Values from experiment

[measured] NaCa4(Al9Si27O72)(H2O)30 (at 589 nm, stilbite, least principal value): refractive index = 1.489